Measured properties

According to lab measurements, RbI (4s1/2, for I) has a core-level binding energy of 186.1 eV.
According to lab measurements, Gd (5p, for Gd) has a core-level binding energy of 20 eV.
According to lab measurements, As2Se3 (2p3/2, for As) has a core-level binding energy of 1324.7 eV.
In the laboratory, Pb3(CO3)2(OH)2 (4f5/2, precipitate on mixed metal oxide/carbon adsorbent, for Pb) shows a core-level binding energy of 143.26 eV.
In the laboratory, Pd (3d3/2, for Pd) shows a core-level binding energy of 340.5 eV.
According to lab measurements, Tb (4f, final state 6H, relative to Fermi level, for Tb) has a core-level binding energy of 10.3 eV.
In the laboratory, Zn (L2 (2p1/2), for Zn) shows a core-level binding energy of 1044 eV.
In the laboratory, S (2p, solid S8, for S) shows a core-level binding energy of 164 eV.
According to lab measurements, LiNi0.5Co0.2Mn0.3O2 (R-3m, powder, α-NaFeO2 type, 2p3/2, for Co) has a core-level binding energy of 780.2 eV.
According to lab measurements, VN (2p3/2, for V) has a core-level binding energy of 514.3 eV.
In the laboratory, Si2N2O (amorphous, film, 1s; ammonia-nitrided sol-gel silica film, composition approximate, for N) shows a core-level binding energy of 397.5 eV.
According to lab measurements, Al2Cu (2p3/2, for Cu) has a core-level binding energy of 933.9 eV.
In the laboratory, Cs (3d3/2, relative to vacuum level, for Cs) shows a core-level binding energy of 742.9 eV.
According to lab measurements, Ga (3p, for Ga) has a core-level binding energy of 106 eV.
In the laboratory, Mo (4s, for Mo) shows a core-level binding energy of 62 eV.
In the laboratory, CrN (3p, for Cr) shows a core-level binding energy of 43.2 eV.